PbFe0.5Ta0.5O3 (strongly sample dependent) was studied experimentally, and its Néel temperature equals 160 K.

As measured, ErRhSi (Pnma, TiNiSi type, higher of two listed temperatures) is found to have a Néel temperature of 12 K.